| compound | unit cell, lab-measured |
|---|---|
| Ca8Ce2(PO4)6O (hexagonal apatite) | a = 9.437 Å, c = 6.911 Å |
| TiP (P63/mmc, AsTi type) | a = 3.499 Å |
| Nb6F15 (Im-3m) | a = 8.19 Å |
| Ba3P4O13 (low-temperature form) | a = 7.24 Å, b = 8.011 Å, c = 5.689 Å |
| Bi2Sr2CaCu2O8 (orthorhombic Bi-2212) | b = 5.415 Å |
| TiN (Fm-3m, film, NaCl type, normal to film, 5.2 GPa compressive residual stress) | a = 4.264 Å |
| LaK(WO4)2 (I41/a, scheelite type) | a = 5.44 Å, c = 12.03 Å |
| La3Ni (Al3Ni (Fe3C) type, orthorhombic) | a = 7.22 Å, b = 10.24 Å, c = 6.6 Å |
| CsCoFeF6 (cubic) | a = 10.4 Å |
| Sm3S4 (I-43d, Th3P4 type) | a = 8.523 Å |
| PbSb2Te4 (trigonal) | a = 4.351 Å, c = 41.712 Å |
| SrMnO3 (P63/mmc, α, hexagonal four-layer) | a = 5.454 Å, c = 9.092 Å |
| CuInSe2 (zincblende) | a = 5.8 Å |
| Cu3Au (Cu3Au I, 298 K) | a = 3.749 Å |
| Gd3Sc2Al3O12 (Ia-3d, garnet, lightly Cr-doped, slightly off-stoichiometric, low end of variation along crystal) | a = 12.397 Å |
| Ca10(SiO4)3(SO4)3Cl2 (powder, hexagonal) | a = 9.67 Å, c = 6.854 Å |
| (PbS)1.18TiS2 (monoclinic misfit layer, PbS sublattice) | a = 5.8 Å, b = 5.881 Å, c = 11.759 Å |
| Te3Cl2 (monoclinic) | a = 10.137 Å, b = 8.651 Å, c = 7.075 Å |
| Nd2O2SO4 (powder, orthorhombic) | b = 4.066 Å |
| La1.85Sr0.15Cu0.975Ni0.025O4 (powder, tetragonal) | a = 3.775 Å, c = 13.222 Å |
| CsSeH (Pm-3m, CsCl type) | a = 4.44 Å |
| Pb5(AsO4)3Cl (P63/m, mimetite) | a = 10.25 Å, c = 7.454 Å |
| K7.2Yb3.6(SO4)9 (powder, monoclinic, unique axis c) | a = 13.238 Å, b = 18.065 Å, c = 13.245 Å |
| YCoO3 (orthorhombic perovskite, Pbnm setting) | a = 5.132 Å, b = 5.417 Å, c = 7.367 Å |